When La1.6Sr0.2Eu0.2CuO4 (powder, tetragonal) is measured, the unit cell is a = 3.767 Å, c = 13.181 Å. When UIn3 (Pm-3m, polycrystal, Cu3Au type, 298 K) is measured, the unit cell is a = 4.601 Å. Researchers measured CrVO4 (P42/mnm, rutile type, high-pressure form) and found that its unit cell is a = 4.551 Å, c = 2.844 Å. When Zn2PdO4 (inverse spinel) is measured, the unit cell is a = 8.509 Å. Researchers measured La0.6Sr0.4MnO3 (film, tetragonal perovskite, 100 nm epitaxial film strained on SrTiO3 (001)) and found that its unit cell is a = 3.905 Å. Researchers measured CrSi2 (P6422, C40) and found that its unit cell is a = 4.428 Å, c = 6.368 Å. Researchers measured LiCr0.03Mn0.97O2 (powder, monoclinic) and found that its unit cell is a = 5.438 Å, b = 2.808 Å, c = 5.386 Å. Researchers measured RbHg(NO2)3 (cubic perovskite) and found that its unit cell is a = 5.45 Å. Researchers measured RbCoF3 (perovskite) and found that its unit cell is a = 4.116 Å. Researchers measured HgLi (Pm-3m, CsCl type (B2)) and found that its unit cell is a = 3.294 Å. When Cu2O is measured, the unit cell is a = 4.263 Å. When Nb3Se5Br7 (monoclinic) is measured, the unit cell is a = 7.621 Å, b = 12.833 Å, c = 8.069 Å. Researchers measured Bi2ZnSr (I4/mmm, D023) and found that its unit cell is a = 4.64 Å, c = 21.96 Å. When Dy (P63/mmc, polycrystal, hcp, 99.2% Dy, 293 K) is measured, the unit cell is a = 3.591 Å, c = 5.651 Å. When Ba2SiO4 (orthorhombic) is measured, the unit cell is c = 7.499 Å. Researchers measured Mn2GeO4 (α, olivine type) and found that its unit cell is a = 5.05 Å. When LuSI (hexagonal) is measured, the unit cell is a = 10.53 Å, c = 4.05 Å. Researchers measured CoAs2 (arsenopyrite, 298 K) and found that its unit cell is a = 5.911 Å. Researchers measured Rh30Nb62Al8 (P42/mnm, sigma) and found that its unit cell is a = 9.83 Å, c = 5.122 Å. Researchers measured DyCo3H2.0 and found that its unit cell is a = 4.999 Å, c = 26.28 Å. When RbBr (293 K) is measured, the unit cell is a = 6.891 Å. When NdGdFe16CoN2.8 (R-3m, powder, Th2Zn17 type, 298 K) is measured, the unit cell is a = 8.869 Å, c = 12.47 Å. Researchers measured Sr2MnO4 (I4/mmm, powder, β, K2NiF4 type, data taken at 300 and 4.2 K) and found that its unit cell is a = 3.787 Å, c = 12.496 Å. Researchers measured Si (in vacuum, extrapolated to zero C and O, 295.65 K) and found that its unit cell is a = 5.431 Å.